compound	thermal conductivity (measured) [W/(m K)]
TiO2 (1523 K)	3.3
TiC (single crystal or low-porosity sintered, 373 K)	25.1